Laboratory data

PbFe0.6W0.2Nb0.2O3 (perovskite) | experimental | magnetic order antiferromagnetic